[measured] GaN (P63mc, wurtzite, E1): zone-centre LO phonon = 741 cm⁻¹
[measured] NaCl (at 77 or 295 K): zone-centre LO phonon = 260 cm⁻¹
[measured] Ge (Fd-3m, diamond): zone-centre LO phonon = 305 cm⁻¹
[measured] GaN (P63mc, film, wurtzite, A1, heteroepitaxial, residual stress): zone-centre LO phonon = 734 cm⁻¹
[measured] LiBr: zone-centre LO phonon = 325 cm⁻¹
[measured] AlSb: zone-centre LO phonon = 339.6 cm⁻¹
[measured] CdS (wurtzite, E1, in the basal plane): zone-centre LO phonon = 301 cm⁻¹
[measured] SiC (F-43m, film, 3C, strained epilayer on Si, about 1.66 GPa residual stress): zone-centre LO phonon = 967.5 cm⁻¹
[measured] LiBr (Fm-3m, NaCl type): zone-centre LO phonon = 325 cm⁻¹
[measured] AlN (film, h-AlN, E1, nanocrystalline film deposited at 400 C): zone-centre LO phonon = 922 cm⁻¹
[measured] AlSb: zone-centre LO phonon = 345 cm⁻¹
[measured] GaN (film, wurtzite, A1, Be-implanted, annealed at 900 °C, 298 K): zone-centre LO phonon = 740.03 cm⁻¹